In the laboratory, Te (α) shows a melting point of 452 °C.

According to lab measurements, Sr2Pb (congruent) has a melting point of 970 °C.

In the laboratory, ZnTe (F-43m, zinc blende) shows a melting point of 1290 °C.

According to lab measurements, SiF2Cl2 has a melting point of -144 °C.

In the laboratory, VO2F shows a melting point of 350 °C.

According to lab measurements, ErCrO3 has a melting point of 2300 °C.

According to lab measurements, Rb2CO3 (decomposition listed at 740 C) has a melting point of 837 °C.

According to lab measurements, LiYb(SO4)2 (incongruent) has a melting point of 660 °C.

According to lab measurements, K2Mo2O7 has a melting point of 495 °C.

In the laboratory, PaCl5 (monoclinic) shows a melting point of 306 °C.

In the laboratory, Ar (solid) shows a melting point of -189 °C.

In the laboratory, Zn shows a melting point of 421 °C.

According to lab measurements, Hg (solid) has a melting point of -39 °C.

In the laboratory, Nb shows a melting point of 2500 °C.

In the laboratory, RbSO3F shows a melting point of 304 °C.

In the laboratory, Mg2Sn shows a melting point of 770 °C.